Reported measurements

Task: give the experimental result for Al (face-centered cubic, heat of sublimation).
Answer: cohesive energy 78 kcal/mol

Task: give the experimental result for Sb (enthalpy of formation of gaseous atoms, 298 K).
Answer: cohesive energy 63 kcal/mol

Q: What cohesive energy has been measured for NaF (experimental atomization energy per formula unit)?
A: 182 kcal/mol.

Q: What cohesive energy has been measured for Ru (heat of formation of gaseous atoms)?
A: 155 kcal/mol.